Experimental results

AgTaO3 (perovskite type) | experimental | density 9.244 g/cm³
Ba8(BN2)5F (triclinic, calculated from X-ray cell) | experimental | density 4.739 g/cm³
Fe(SO4)(OH)(H2O)3 (amarantite) | experimental | density 2.19 g/cm³
KPr(SO4)2 (P-1) | experimental | density 3.9 g/cm³
BN (P63/mmc, hexagonal, highly oriented pyrolytic BN) | experimental | density 2.28 g/cm³
Co3(AsO4)2(H2O)8 (erythrite, synthetic crystals) | experimental | density 3.178 g/cm³
Ca2Mg5Si8O22(OH)2 (tremolite, specific gravity of mineral) | experimental | density 2.9 g/cm³
KAlSi2O6 (leucite, 293 K) | experimental | density 2.48 g/cm³
Cu2SnS3 (tetragonal, X-ray density) | experimental | density 4.71 g/cm³
SrCd11 (I41/amd, powder, BaCd11 type, X-ray density) | experimental | density 7.91 g/cm³
Mn2F5 (powder, directly measured, not X-ray) | experimental | density 3.86 g/cm³
NaAlSi3O8 (P-1, albite, calculated from unit cell) | experimental | density 2.619 g/cm³
HfN (cubic) | experimental | density 13.84 g/cm³
Pu2O3 (β, hexagonal, X-ray density for Pu atomic weight 244) | experimental | density 11.789 g/cm³
KNO3 (given as specific gravity) | experimental | density 2.1 g/cm³
Hg3S2F2 (cubic, calculated from lattice parameter) | experimental | density 8.68 g/cm³
Na8(Al6Si6O24)(HS)2 (sapozhnikovite, calculated from X-ray cell) | experimental | density 2.255 g/cm³
Ta2Si (I4/mcm, C16, calculated from lattice constants) | experimental | density 13.5 g/cm³
MgHPO4(H2O)7 (C2/c, phosphorroesslerite) | experimental | density 1.725 g/cm³
MgF2 (sellaite) | experimental | density 3.14 g/cm³
Ti2AlN (H phase, from X-ray lattice parameters) | experimental | density 4.29 g/cm³
Ag4HgGe2S7 (monoclinic, calculated from X-ray cell) | experimental | density 5.321 g/cm³
LiAlSi2O6 (C2/c, spodumene) | experimental | density 3.2 g/cm³
Na3Mn(PO4)(CO3) (P21/m, sidorenkite) | experimental | density 2.9 g/cm³